Values from experiment

As measured, I (4d, doublet unresolved, from valence band top, for I) is found to have a core-level binding energy of 50 eV. As measured, BN (1s, for N) is found to have a core-level binding energy of 398.2 eV. As measured, WS2 (2p3/2, for S) is found to have a core-level binding energy of 163 eV. CuS (powder, Cu 2p3/2, trigonal Cu site, for Cu) was studied experimentally, and its core-level binding energy equals 932.2 eV. As measured, ZrO2 (3d5/2, for Zr) is found to have a core-level binding energy of 182 eV. Dy (4s1/2, for Dy) was studied experimentally, and its core-level binding energy equals 419 eV. CaSO4 (2p3/2, for Ca) was studied experimentally, and its core-level binding energy equals 348 eV. KCl (3p, for K) was studied experimentally, and its core-level binding energy equals 17.5 eV.